Laboratory data

Measurements on GdMo6S8 (Chevrel phase) yield a Néel temperature of 0.84 K.

Measurements on Er0.928Gd0.072 (onset of c-axis modulated order) yield a Néel temperature of 104 K.

Measurements on Ho (to basal plane spiral) yield a Néel temperature of 133 K.

By experiment, one obtains for GdMn6Al6 (I4/mmm, ThMn12 type, rare-earth moments order) a Néel temperature of 15 K.

Measurements on MnBr2(H2O)4 yield a Néel temperature of 2.1 K.

By experiment, one obtains for EuNi2Ge2 (I4/mmm, ThCr2Si2 type) a Néel temperature of 30 K.

Measurements on GeFe2O4 yield a Néel temperature of 10 K.

By experiment, one obtains for NiO (Fm-3m, NaCl type) a Néel temperature of 525 K.

Measurements on ErSb (polycrystal) yield a Néel temperature of 3.5 K.

By experiment, one obtains for LaMnO3 (final anneal in vacuum at 1500 C) a Néel temperature of 140 K.

Measurements on GdBa2Cu3O7 (rare-earth sublattice ordering, independent of oxygen content) yield a Néel temperature of 2.2 K.

By experiment, one obtains for Mn0.16Fe0.84Ge (P213, B20, helimagnetic ordering temperature) a Néel temperature of 220 K.

Measurements on Ni3V2O8 (orthorhombic kagome staircase) yield a Néel temperature of 9.8 K.

Measurements on Sr2CoGe2O7 yield a Néel temperature of 6.5 K.

By experiment, one obtains for DyPtSn (Fe2P type) a Néel temperature of 8 K.

Measurements on TbRu4P12 (Im-3, filled skutterudite, approximate value) yield a Néel temperature of 20 K.

By experiment, one obtains for Dy a Néel temperature of 178 K.

By experiment, one obtains for PrNiO3 a Néel temperature of 135 K.

By experiment, one obtains for CePdAl a Néel temperature of 2.73 K.

Measurements on K2IrCl6 yield a Néel temperature of 3.08 K.

Measurements on FeF3 (pyrochlore) yield a Néel temperature of 15 K.

Measurements on La2CuO4 (K2NiF4 type) yield a Néel temperature of 325 K.

Measurements on Fe2Ti (P63/mmc, MgZn2 type) yield a Néel temperature of 297 K.

By experiment, one obtains for SmOs4P12 (Im-3, filled skutterudite) a Néel temperature of 4.5 K.